Experiment gives Ca3CoRhO6 (R-3c, powder, 298 K) a unit cell of a = 9.202 Å, c = 10.73 Å.
Experiments find that LiIn (Fd-3m, NaTl type, 300 K) has a unit cell of a = 6.801 Å.
Experiment gives PuOF (P4/nmm, PbFCl type) a unit cell of a = 4.05 Å, c = 5.72 Å.
Experiments find that Tb2O2Bi (I4/mmm, polycrystal, ThCr2Si2 type) has a unit cell of a = 3.9 Å, c = 13.326 Å.
Experiment gives ScMn2H3.8 (P63/mmc, MgZn2 type) a unit cell of a = 5.49 Å, c = 8.86 Å.
Experiments find that CsIO4 (orthorhombically distorted scheelite) has a unit cell of a = 5.84 Å, b = 6.01 Å, c = 14.36 Å.
Experiments find that Mg (P63/mmc, hcp, 99.987% Mg) has a unit cell of a = 3.209 Å, c = 5.211 Å.
Experiment gives Fe3C (cementite) a unit cell of a = 5.091 Å, b = 6.745 Å, c = 4.528 Å.
Experiment gives Nd1.093Fe4B4 (rare-earth sublattice subcell of composite structure, 298 K) a unit cell of c = 3.559 Å.
Experiment gives Pu (Im-3m, ε, 803 K) a unit cell of a = 3.64 Å.
Experiment gives PtF6 (cubic high-temperature) a unit cell of a = 6.21 Å.
Experiments find that K2RbTbF7 (cubic, (NH4)3ZrF7 type) has a unit cell of a = 9.173 Å.
Experiment gives Sr7Ga8Sb8 (hexagonal, 120 K) a unit cell of a = 4.541 Å, c = 17.486 Å.
Experiments find that Cu9Yb2 (Cu9Yb2 type, mC7448) has a unit cell of a = 48.961 Å, b = 48.994 Å, c = 45.643 Å.
Experiment gives Al12Fe6Si5 (τ2, cubic) a unit cell of a = 16.03 Å.
Experiment gives (NH4)AlSi3O8 (buddingtonite) a unit cell of a = 8.571 Å, b = 13.032 Å, c = 7.187 Å.
Experiment gives Cs3P3O6S3 a unit cell of a = 13.013 Å, b = 8.337 Å, c = 13.108 Å.
Experiment gives KTi0.5Sn0.5OPO4 (powder, solid-state reaction, nominal composition) a unit cell of a = 12.929 Å, b = 10.626 Å, c = 6.447 Å.
Experiments find that CuInSnS4 (cubic) has a unit cell of a = 10.507 Å.
Experiments find that Ga3Nd5 (I4/mcm, Cr5B3 type) has a unit cell of a = 7.881 Å, c = 14.395 Å.
Experiment gives SmH2 (Fm-3m, CaF2 type) a unit cell of a = 5.392 Å.
Experiment gives Bi2PdO4 (P4/ncc, tetragonal, Bi2CuO4 type) a unit cell of c = 5.889 Å.
Experiment gives IrP2 (arsenopyrite, 298 K) a unit cell of a = 5.745 Å.
Experiment gives Na0.5(H3O)0.5Ti2B(PO4)4(H2O) (tetragonal) a unit cell of a = 6.31 Å, c = 16.437 Å.